Values from experiment

In the laboratory, Ni36Fe32Cr14P12B6 (amorphous) shows a density of 7.46 g/cm³.

According to lab measurements, KPtCl3(NH3)(H2O) (Cmc21, X-ray density) has a density of 3.19 g/cm³.

In the laboratory, Sb2O3 (valentinite) shows a density of 5.7 g/cm³.

According to lab measurements, (NH4)2HPO4 (P21/c, monoclinic) has a density of 1.619 g/cm³.

According to lab measurements, TlFe(SO4)2(H2O)12 (288 K) has a density of 2.351 g/cm³.

According to lab measurements, FeAsS (arsenopyrite, specific gravity, natural mineral) has a density of 6.21 g/cm³.

In the laboratory, Nb2O5 (film, sputtered, 840 nm thick) shows a density of 4.47 g/cm³.

According to lab measurements, Li3Sb (P63/mmc, hexagonal, calculated from crystal structure) has a density of 2.96 g/cm³.